Measured properties

BeO (P63mc, bromellite, calculated from measured cell) by measurement -> density 3.044 g/cm³
Cu2O (Pn-3m, cuprite, 299 K) by measurement -> density 6.104 g/cm³
Se (gray, 298 K) by measurement -> density 4.809 g/cm³
MgF2 (P42/mnm, sellaite) by measurement -> density 3.15 g/cm³
Ca4Mg(AsO3OH)2(AsO4)2(H2O)11 (P-1, picropharmacolite, X-ray density) by measurement -> density 2.6 g/cm³
Fe5.25Ni3.75S8 (pentlandite, 298 K) by measurement -> density 4.824 g/cm³
(NH4)6Th(SO4)5(H2O)3 by measurement -> density 2.283 g/cm³
KMgCl3(H2O)6 (carnallite, orthorhombic, specific gravity) by measurement -> density 1.6 g/cm³
Os (hcp, 293 K) by measurement -> density 22.61 g/cm³
Na0.84Ca0.16Al1.16Si2.84O8 (plagioclase) by measurement -> density 2.64 g/cm³
AlN (P63mc, wurtzite, 300 K) by measurement -> density 3.258 g/cm³
Cs8Sn10O4S20(H2O)13 (monoclinic, calculated from lattice parameters) by measurement -> density 3.377 g/cm³